Laboratory data

compound	thermal conductivity (experimental) [W/(m K)]
SiO2 (amorphous, vitreous silica, clear transparent, best literature values, 100 K)	0.67
Cu2SnTe3 (sample with excess Te)	14
Ge (lattice part, doped to Seebeck 200 uV/K, 298 K)	63
Cd (373 K)	94
Zn (P63/mmc, polycrystal, hcp, 200 K)	122
SiO2 (amorphous, vitreous silica, 373 K)	1.5
Pt (annealed)	73
LiH (in helium, 445 K)	5.9
BeO (ceramic, 99% BeO, 373 K)	184
C (Fd-3m, diamond, type IIb, 400 K)	930
Co0.96Ir0.04Sb3 (Im-3, skutterudite, lattice part)	4.5
Cd	113
CaO (ceramic, 1273 K)	7
CaMg(CO3)2 (dolomite, 298 K)	5.5
V (600 K)	34
SiO2 (amorphous, Type V, dry synthetic, 273 to 573 K)	1.4